## SiO2 (quartz, O 1s, for O)
Experimental results
core-level binding energy: 533.2 eV

## CdS (powder, hexagonal, 2p3/2, for S)
Experimental results
core-level binding energy: 161.2 eV

## KSnF3 (Sn 4d, referenced to Au 4f5/2 at 87.0 eV, for Sn)
Experimental results
core-level binding energy: 26.2 eV

## Na0.55Mn2O4(H2O)1.5 (C2/m, powder, birnessite, 2p3/2, for Mn, 298 K)
Experimental results
core-level binding energy: 642.3 eV

## Pb0.8Sn0.2Ti0.95Mn0.05O3 (ceramic, perovskite, 3d3/2, nominal composition, for Sn)
Experimental results
core-level binding energy: 494.7 eV

## Al2O3 (1s, for O)
Experimental results
core-level binding energy: 531.6 eV

## Cr2O3 (1s, referenced to C 1s at 285.0 eV, for O)
Experimental results
core-level binding energy: 530.7 eV

## K2Fe4O7 (powder, hexagonal, 2p3/2, for Fe)
Experimental results
core-level binding energy: 711.3 eV